Laboratory data

formula & method & unit cell \\
\hline
NiS (millerite) & experiment & a = 9.616 Å, c = 3.152 Å \\
GaAs (298 K) & experiment & a = 5.66 Å \\